Reported measurements

composition	Schottky barrier for electrons (measured) [eV]
Al0.15Ga0.85N (n-type, with Ti)	1
TiO2 (P42/mnm, rutile, n-type, in hydrogen atmosphere, with Pt)	0
SiC (P63mc, (0001) face, 4H, Si face, zero-field barrier, with Ni)	1.7
Si (n-type, before annealing, with Al)	0.71